Reported measurements

Rb2AgF4 (layered perovskite) by measurement -> magnetic order ferromagnetic